Reported measurements

- Be (film, at 546.1 nm, evaporated film, possibly containing oxide or nitride): reflectance (measured) 44 %
- Ag2SnFeS4 (at 580 nm, hocartite, apparent extraordinary R'e, section not exactly along c): reflectance (measured) 22.2 %